Values from experiment

Cu2ZnSn(S0.16Se0.84)4 (film, Cu-poor solar cell absorber, S content from Vegard's law, quantum efficiency onset) by measurement -> optical gap 1.1 eV